- Ba0.93Sr0.07Ti0.9Zr0.1O3 (ceramic, cubic, X-ray density): density (experimental) 6.02 g/cm³
- CdCe2Se4 (I-43d, Th3P4 type): density (experimental) 6.63 g/cm³